## TbCl3(H2O)6 (298 K)
Experimental results
formation enthalpy: -2869 kJ/mol

## SiO2 (α, 298.15 K)
Experimental results
formation enthalpy: -910.7 kJ/mol

## LiCl (Fm-3m, NaCl type, 298 K)
Experimental results
formation enthalpy: -405 kJ/mol

## Cr23C6 (cubic, 298 K)
Experimental results
formation enthalpy: -328.4 kJ/mol

## Fe3O4 (298 K)
Experimental results
formation enthalpy: -1110 kJ/mol

## MgAl2O4 (spinel, 298 K)
Experimental results
formation enthalpy: -2300.3 kJ/mol

## NaClO2 (298 K)
Experimental results
formation enthalpy: -306 kJ/mol

## BeS (298 K)
Experimental results
formation enthalpy: -233.9 kJ/mol

## LaNi4Co (P6/mmm, CaCu5 type, 298 K)
Experimental results
formation enthalpy: -147.3 kJ/mol

## ZrS2 (298 K)
Experimental results
formation enthalpy: -577.39 kJ/mol

## BaBr2(H2O) (Pnma, 298 K)
Experimental results
formation enthalpy: -1067 kJ/mol

## (Ni(NH3)6)Br2 (298.15 K)
Experimental results
formation enthalpy: -923.8 kJ/mol

## MgCrO4 (298 K)
Experimental results
formation enthalpy: -1342.8 kJ/mol

## LaBr3 (298 K)
Experimental results
formation enthalpy: -907.09 kJ/mol

## MgCO3 (298 K)
Experimental results
formation enthalpy: -1112.9 kJ/mol

## CaH2 (298 K)
Experimental results
formation enthalpy: -174 kJ/mol